Measured properties

[experimental] KCl (2p1/2, for Cl): core-level binding energy = 200.2 eV
[experimental] WSe2 (monolayer, 4f5/2, undoped, for W): core-level binding energy = 35.2 eV
[experimental] In (3p3/2, for In): core-level binding energy = 664 eV
[experimental] I (N2,3 (4p), for I): core-level binding energy = 123 eV
[experimental] VO2 (film, V 2p, component of passive oxide layer on Ti6Al4V film, overlaps O 1s satellites, for V): core-level binding energy = 515.4 eV
[experimental] TeO2 (film, 3d5/2, surface oxide on Cr-doped ZnTe film, for Te, 298 K): core-level binding energy = 576.5 eV
[experimental] CeO2 (Ce 4d5/2, for Ce): core-level binding energy = 108.2 eV
[experimental] CuO (O 1s, energy scale shifted to match other CuO determinations, for O): core-level binding energy = 529.7 eV
[experimental] Dy (4p1/2, for Dy): core-level binding energy = 332 eV
[experimental] CaCO3 (film, 2p3/2, surface contamination on Ti-Fe multilayer, for Ca): core-level binding energy = 347.2 eV
[experimental] YMnO3 (hexagonal, 3d5/2, C 1s at 284.8 eV, for Y): core-level binding energy = 156.6 eV
[experimental] Ba7Nb3.8Mo1.2O20.1 (P-3m1, 7H polytype, 3d3/2, hydrated sample, for Nb, 298 K): core-level binding energy = 210.5 eV
[experimental] Al(OH)3 (2p, for Al): core-level binding energy = 74.3 eV
[experimental] Cu0.1Pd0.9 (2p3/2, for Cu): core-level binding energy = 931.3 eV
[experimental] S3N2O2 (film, 2p, S(2) site bonded to O, for S): core-level binding energy = 164.3 eV
[experimental] CuSe (2p3/2, for Cu): core-level binding energy = 932.4 eV
[experimental] CaWO4 (I41/a, scheelite, 4f, C 1s at 284.8 eV, for W): core-level binding energy = 35.31 eV
[experimental] GaN (P63mc, film, wurtzite, 1s, ultrathin printed film, for N): core-level binding energy = 397.6 eV
[experimental] Au (4f5/2, for Au): core-level binding energy = 87.5 eV
[experimental] Zn0.9Co0.1O (film, Zn 2p1/2, nominal composition, sputtered at 60 W, C 1s at 285 eV, for Zn): core-level binding energy = 1045.3 eV
[experimental] Al2O3 (2p, C 1s set at 284.9 eV, for Al): core-level binding energy = 74.1 eV
[experimental] SrMn0.98Ni0.02O3 (P63/mmc, powder, hexagonal, 2p3/2, Mn3+ component, for Mn): core-level binding energy = 642.3 eV
[experimental] InAs (4d, relative to valence-band maximum, for In): core-level binding energy = 17.23 eV
[experimental] K2Hg(SCN)4 (4f7/2, for Hg): core-level binding energy = 101.8 eV
[experimental] Yb (3p1/2, for Yb): core-level binding energy = 2172 eV
[experimental] HgO (4f7/2, for Hg): core-level binding energy = 100.8 eV
[experimental] PbSe (4f7/2, Na and Cl doped, for Pb): core-level binding energy = 137.6 eV
[experimental] Na (L1, for Na): core-level binding energy = 63 eV
[experimental] ZnS (F-43m, powder, sphalerite, 2p1/2, purified natural mineral, for Zn): core-level binding energy = 1044.3 eV
[experimental] Cs2O (3d5/2, for Cs): core-level binding energy = 725.2 eV
[experimental] Ti (L3, for Ti): core-level binding energy = 455 eV
[experimental] Sn (3s, for Sn): core-level binding energy = 885.3 eV